Laboratory data

| compound | activation energy of diffusion [kcal/mol], experimental |
|---|---|
| Fe2O3 (polycrystal, for Fe, 1223 to 1323 K) | 100.2 |
| Co0.95Cr0.05 (for Co) | 76 |